[measured] La2NiO4 (Ruddlesden-Popper, oxygen-excess, 298 to 1173 K): linear thermal expansion coefficient = 14 10⁻⁶/K